Reported measurements

compound	density (measured) [g/cm³]
K2Cr2O7 (P-1, lopezite, calculated from X-ray cell)	2.66
Tl2S (298 K)	8.39
Al2O3 (polycrystal, continuous FP fibre)	3.95
Ru (298 K)	12.36
NH2OH (orthorhombic, 291 K)	1.35
Gd (P63/mmc, hcp, 298 K)	7.886
K2AlF5 (Pbcn, K2AlF5-3, orthorhombic Pbcn, X-ray density, 293 K)	2.97
Pb5Ge3O11 (hexagonal, 293 K)	7.29
CaMoO4	4.35
Sm (293 K)	7.51
PbB2(SO4)4 (orthorhombic, 173 K)	3.558
ThOS	8.78
Al2SiO5 (P-1, kyanite, from X-ray cell)	3.664
Be (filament)	1.8
Ba6Nb2O11	5.98
OsSi2.4	10.024
NaAlSi3O8 (albite, specific gravity of natural mineral)	2.6
CuS (P63/mmc, covellite, specific gravity of natural mineral)	4.6
Cu3AsS4 (Pmn21, enargite, natural mineral, minor Fe and Zn)	4.51
ZnO (theoretical (fully dense))	5.61
CsCdTbTe3 (orthorhombic, calculated from X-ray cell)	5.883
Mn9(SiO4)4(OH)2 (jerrygibbsite, natural, about 13% of Mn replaced by Zn, Mg, Ca, Fe)	4.045
Sb2Se3 (Pnma, orthorhombic)	5.81
SmCl3(H2O)6	2.405
NiCl2(H2O)2 (orthorhombic)	2.58
NbC (cubic)	7.8
Al2O3 (C2/m, θ, monoclinic)	3.56
Mg3Si4O10(OH)2 (P-1, talc)	2.776
Y1.34Gd0.6Eu0.06O3 (ceramic, cubic)	5.92
Ti (polycrystal, commercially pure, 99.5% Ti, wrought, 298 K)	4.51
TaF5 (C2/m, monoclinic)	5.19
Ba2ZnGe2OS6 (tetragonal, experimental, direct measurement)	3.74